| compound | heat of fusion [kJ/mol], measured |
|---|---|
| CsNO3 (cubic) | 14.1 |